ZnTe (F-43m, zinc blende) was studied experimentally, and its bulk modulus equals 50.9 GPa.
NaCl (Fm-3m, rock salt, adiabatic, 297 K) was studied experimentally, and its bulk modulus equals 24.78 GPa.
As measured, SnO2 (polycrystal, adiabatic, 293 K) is found to have a bulk modulus of 203 GPa.
As measured, FeSiO3 (P21/c, clinoferrosilite P21/c, isothermal, pressure derivative fixed at 4.3) is found to have a bulk modulus of 100 GPa.
As measured, N (solid, isothermal) is found to have a bulk modulus of 1.2 GPa.
As measured, NaCl (halite) is found to have a bulk modulus of 25.2 GPa.
Ni (fcc) was studied experimentally, and its bulk modulus equals 177.3 GPa.
As measured, Al2O3 (R-3c, ceramic, α, 99.9% pure, grain size 1-6 um) is found to have a bulk modulus of 228 GPa.
As measured, CsI (Pm-3m, CsCl type, adiabatic, from measured single-crystal constants, 295 K) is found to have a bulk modulus of 12.35 GPa.
Cu (298 K) was studied experimentally, and its bulk modulus equals 137.1 GPa.
SiO2 (P42/mnm, stishovite, adiabatic) was studied experimentally, and its bulk modulus equals 293 GPa.
As measured, Y2O3 is found to have a bulk modulus of 145 GPa.
As measured, Zn4Si2O7(OH)2(H2O) (Imm2, hemimorphite, adiabatic, Voigt-Reuss-Hill average from single-crystal moduli, 298 K) is found to have a bulk modulus of 74 GPa.
Ir (298 K) was studied experimentally, and its bulk modulus equals 358 GPa.
As measured, Mg2SiO4 (Pnma, α, olivine) is found to have a bulk modulus of 128.6 GPa.
As measured, Fe3C (powder, 300 K) is found to have a bulk modulus of 175 GPa.
As measured, Ag (adiabatic, 800 K) is found to have a bulk modulus of 91.5 GPa.
Be3Al2Si6O18 (P6/mcc, beryl, adiabatic, 298 K) was studied experimentally, and its bulk modulus equals 181 GPa.
LiScSi2O6 (C2/c, clinopyroxene HT-C2/c) was studied experimentally, and its bulk modulus equals 111 GPa.
ZnS (F-43m, sphalerite) was studied experimentally, and its bulk modulus equals 76.9 GPa.
As measured, La2CuO4 (powder, orthorhombic) is found to have a bulk modulus of 150 GPa.
FeO (wüstite, isothermal, pressure derivative assumed 4) was studied experimentally, and its bulk modulus equals 142 GPa.
PuBi (Fm-3m, NaCl type) was studied experimentally, and its bulk modulus equals 61 GPa.
Ir (Fm-3m, fcc, annealed, 298 K) was studied experimentally, and its bulk modulus equals 378 GPa.